Laboratory data

- W (aged filament, 1600 K): thermal conductivity (experimental) 1.1 W/(cm K)
- Al2O3 (R-3c, corundum, in the basal plane, 298 K): thermal conductivity (experimental) 0.3 W/(cm K)
- GaSb (cubic, 298 K): thermal conductivity (experimental) 0.35 W/(cm K)
- Ag0.942Pt0.058 (polycrystal, annealed): thermal conductivity (experimental) 1.4 W/(cm K)
- Pt (1000 K): thermal conductivity (experimental) 0.79 W/(cm K)
- K (Im-3m, bcc, 295 K): thermal conductivity (experimental) 0.98 W/(cm K)
- GaAs (n-type): thermal conductivity (experimental) 0.5 W/(cm K)
- C (Fd-3m, diamond, isotopically pure diamond, 298 K): thermal conductivity (experimental) 35 W/(cm K)
- VSi2 (polycrystal, 1373 K): thermal conductivity (experimental) 0.27 W/(cm K)
- Cu (99.999+% pure, 100 K): thermal conductivity (experimental) 4.8 W/(cm K)
- MgO (1600 K): thermal conductivity (experimental) 0.071 W/(cm K)
- W (purity at least 99.9%, 18 K): thermal conductivity (experimental) 40 W/(cm K)
- Nb (bcc, 298 K): thermal conductivity (experimental) 0.52 W/(cm K)
- KH2PO4 (286.4 K): thermal conductivity (experimental) 0.015 W/(cm K)
- Cu (listed as electronic part, lattice part negligible): thermal conductivity (experimental) 4 W/(cm K)
- BeO (polycrystal, recommended values, 99.5% pure, 98% dense, 2000 K): thermal conductivity (experimental) 0.15 W/(cm K)
- C (diamond, type I diamond, 298.2 K): thermal conductivity (experimental) 9.1 W/(cm K)
- Al2O3 (sample density 3.60 g/cm3, not fully dense): thermal conductivity (experimental) 0.17 W/(cm K)
- TiO2 (P42/mnm, rutile, recommended value, 99.997% pure, along c, 400 K): thermal conductivity (experimental) 0.085 W/(cm K)
- Ga0.33In0.67Sb (polycrystal, n- or p-type, Te or Zn doped, 300 K): thermal conductivity (experimental) 0.056 W/(cm K)
- LaS (Fm-3m, ceramic, NaCl type, pressed and sintered, 303 K): thermal conductivity (experimental) 0.28 W/(cm K)
- C (Fd-3m, diamond, Type IIb, electrically conducting, 133 K): thermal conductivity (experimental) 36 W/(cm K)
- Ta (2142 K): thermal conductivity (experimental) 0.67 W/(cm K)
- Au (fcc, 273 K): thermal conductivity (experimental) 3.2 W/(cm K)